Experimental results

Ga2O3 (C2/m, film, 1.2e+18 carriers per cm³, β, Si-doped, LPCVD homoepitaxial on (010)) | experimental | electron mobility 73 cm²/(V s)
Ga0.69In0.31As (Fe-doped, semi-insulating, Hall) | experimental | electron mobility 2395 cm²/(V s)
GaAs (film, 3.9e+18 carriers per cm³, n-type, Se-doped, as grown, Hall, 300 K) | experimental | electron mobility 1820 cm²/(V s)
GaAs (weak doping, drift, 300 K) | experimental | electron mobility 8000 cm²/(V s)
InP (film, 1.3e+14 carriers per cm³, vapour-phase epitaxy, 77 K) | experimental | electron mobility 140220 cm²/(V s)
Cu (approximate value, 300 K) | experimental | electron mobility 35 cm²/(V s)
Ge (intrinsic, 298 K) | experimental | electron mobility 3800 cm²/(V s)
GaN (F-43m, zincblende, 300 K) | experimental | electron mobility 760 cm²/(V s)
SiC (P63mc, 1e+16 carriers per cm³, 6H, n-type, donor doping 1e16 cm-3, along c, 300 K) | experimental | electron mobility 60 cm²/(V s)
Ge (cubic, 300 K) | experimental | electron mobility 4000 cm²/(V s)
GaN (film, 3e+18 carriers per cm³, HVPE layer on nitridated sapphire, no buffer, columnar interface region, Hall, 300 K) | experimental | electron mobility 85 cm²/(V s)
C (Fd-3m, diamond, lightly doped, 300 K) | experimental | electron mobility 2000 cm²/(V s)
Fe2O3 (298 K) | experimental | electron mobility 0.1 cm²/(V s)
GaAs (undoped, low field) | experimental | electron mobility 8500 cm²/(V s)
SiC (P63mc, film, 2.8e+17 carriers per cm³, 6H, N-doped, homoepitaxial, Hall) | experimental | electron mobility 275 cm²/(V s)
Si (doped with 1e16 P per cm3, 300 K) | experimental | electron mobility 1000 cm²/(V s)